Values from experiment

compound, source, refractive index
"Cu2Cl(OH)3 (at 589 nm, atacamite, anisotropic crystal)", measured, 1.86
"LiB3O5 (at 532 nm, middle principal value, 293 K)", measured, 1.606
"NaNd(SO4)2(H2O) (at 589 nm, middle principal value)", measured, 1.578
"ZnS (polycrystal, approximate, infrared range)", measured, 2.25